Q: What cohesive energy has been measured for Sr (heat of atomization at 300 K, 300 K)?
A: 39 kcal/mol.

Q: What cohesive energy has been measured for P (standard enthalpy of atomization, not 0 K, 298 K)?
A: 75.2 kcal/mol.

Task: give the experimental result for C (enthalpy of atomization at 298 K, 298 K).
Answer: cohesive energy 171.29 kcal/mol

Task: give the experimental result for Am (enthalpy of formation of gaseous atoms at 298 K, 298 K).
Answer: cohesive energy 66 kcal/mol